Measured properties

PuH2.42 (Fm-3m, fluorite type, cubic β) | measured | Curie temperature 65 K
Gd0.69Sc0.31 | measured | Curie temperature 160 K
La(Fe0.84Al0.16)13 | measured | Curie temperature 196 K
Mn0.347Zn0.730Fe1.923O4 (powder, franklinite (spinel), natural sample annealed in vacuum at 600 C for 12 h) | measured | Curie temperature 233 K